Laboratory data

- KFe3AlSi3O10(OH)2 (annite): magnetic order (experimental) antiferromagnetic